{"formula": "Nb (from elastic constants, T to 0 K, elastic)", "source": "measured", "Debye temperature [K]": 277}
{"formula": "Ag (fit to whole heat capacity curve, calorimetric)", "source": "measured", "Debye temperature [K]": 215}
{"formula": "Pb0.50Sn0.50Te (Fm-3m, NaCl structure, from room-temperature elastic constants, elastic)", "source": "measured", "Debye temperature [K]": 181.7}
{"formula": "NH4CoF3 (effective value at this temperature; heat capacity deviates from T^3 law, calorimetric, 10 K)", "source": "measured", "Debye temperature [K]": 380}
{"formula": "Mo (calorimetric)", "source": "measured", "Debye temperature [K]": 455}
{"formula": "Na (from elastic constants, elastic)", "source": "measured", "Debye temperature [K]": 164}
{"formula": "Al (from data between half the Debye temperature and the Debye temperature, calorimetric)", "source": "measured", "Debye temperature [K]": 385}
{"formula": "Cu (from room-temperature elastic constants, elastic, 298 K)", "source": "measured", "Debye temperature [K]": 332}
{"formula": "Zn (calorimetric, 0 K)", "source": "measured", "Debye temperature [K]": 305}
{"formula": "SrPt4Ge12", "source": "measured", "Debye temperature [K]": 220}
{"formula": "Th", "source": "measured", "Debye temperature [K]": 170}
{"formula": "Cr (calorimetric)", "source": "measured", "Debye temperature [K]": 460}